Experimental results

formula, source, density [g/cm³]
"Ba7In8Sb8 (hexagonal, calculated from lattice parameters, 120 K)", measured, 6.37